Laboratory data

By experiment, one obtains for CaBe2P2O8 (P21/c, hurlbutite, Be1-O3, for Be-O) a bond length of 1.59 Å.
Measurements on NH4POS(NH2)2 (P21, shorter of two P-N bonds, for P-N) yield a bond length of 1.659 Å.
By experiment, one obtains for LaMnO3 (orthorhombic perovskite, shortest of three Jahn-Teller distorted distances, for Mn-O) a bond length of 1.91 Å.
Measurements on Cs2B18O28 (P4122, powder, γ, mean, four-coordinated B, for B-O, 473.2 K) yield a bond length of 1.436 Å.
Measurements on Na0.6VSe2 (R3m, type I, Na0.55TiS2 type, for Na-Se, 300 K) yield a bond length of 2.95 Å.
By experiment, one obtains for KSrBP2O8 (I-42d, shorter P-O bond, terminal O(1), for P-O, 298 K) a bond length of 1.478 Å.
Measurements on PtBi2 (r, average of six distances, for Pt-Bi, 298 K) yield a bond length of 2.76 Å.
Measurements on Br2 (solid, intramolecular bond in solid, for Br-Br, 80 K) yield a bond length of 2.294 Å.
By experiment, one obtains for Xe2SO3F3AsF6 (P21/c, for Xe-F) a bond length of 1.86 Å.
By experiment, one obtains for CoS (hP4, for Co-S) a bond length of 2.35 Å.
By experiment, one obtains for CaWO4 (scheelite, tetrahedral W site, for W-O) a bond length of 1.785 Å.
Measurements on (NH4)2V(SO4)2(H2O)6 (Tutton salt, mean V-OH2 distance, for V-O) yield a bond length of 2.15 Å.
Measurements on PbPdF4 (I4/mcm, KBrF4 type, for Pd-F) yield a bond length of 1.96 Å.
By experiment, one obtains for GeO2 (quartz structure, tetrahedral site, for Ge-O) a bond length of 1.751 Å.
Measurements on LaB6 (Pm-3m, CaB6 type, for La-B) yield a bond length of 3.051 Å.
By experiment, one obtains for Cs2MnF5(H2O) (bridging F, long bond, for Mn-F) a bond length of 2.127 Å.